{"formula": "OsS2", "source": "experimental", "formation enthalpy [kJ/mol]": -147}
{"formula": "ZrN (298 K)", "source": "experimental", "formation enthalpy [kJ/mol]": -343.6}
{"formula": "BeI2", "source": "experimental", "formation enthalpy [kJ/mol]": -192.6}
{"formula": "Ca3Si2O7 (rankinite, 298 K)", "source": "experimental", "formation enthalpy [kJ/mol]": -3942.6}